Experimental results

- Ir (ccp, 273 K): resistivity (experimental) 4.7 μΩ cm
- W (3073 K): resistivity (experimental) 104 μΩ cm
- EuB6 (293 K): resistivity (experimental) 85 μΩ cm
- Mo2NiB2: resistivity (experimental) 42 μΩ cm
- Eu (300 K): resistivity (experimental) 90 μΩ cm
- Zn57Mg34Er9 (quasicrystal, 298 K): resistivity (experimental) 162 μΩ cm
- Pb (473 K): resistivity (experimental) 36 μΩ cm
- Al (electrical conductivity, 298 K): resistivity (experimental) 2.6 μΩ cm
- Pt0.823Ru0.177 (293 K): resistivity (experimental) 42 μΩ cm
- Cu (annealed, 333.15 K): resistivity (experimental) 2 μΩ cm
- Cu (conductivity, 293 K): resistivity (experimental) 1.7 μΩ cm
- As (refined metal): resistivity (experimental) 33 μΩ cm
- Cu: resistivity (experimental) 1.8 μΩ cm
- C8K (stage 1, along c, 300 K): resistivity (experimental) 330 μΩ cm
- Pt (ideal resistivity, 295 K): resistivity (experimental) 10 μΩ cm
- Au0.2648Pd0.7352 (400 K): resistivity (experimental) 28 μΩ cm
- Al0.951Zn0.049 (polycrystal, quenched solid solution, 77 K): resistivity (experimental) 1.4 μΩ cm
- Ba (Im-3m, BCC, 298 K): resistivity (experimental) 35 μΩ cm
- Ag3Sn (Cu3Ti type (oP8)): resistivity (experimental) 12 μΩ cm
- Nd (α, dhcp, 293 K): resistivity (experimental) 64 μΩ cm
- LaB4 (292 K): resistivity (experimental) 22 μΩ cm
- Tb (P63/mmc, hcp, 298 K): resistivity (experimental) 115 μΩ cm
- Fe (293 K): resistivity (experimental) 9.8 μΩ cm
- Al (Fm-3m, fcc, 293 K): resistivity (experimental) 2.7 μΩ cm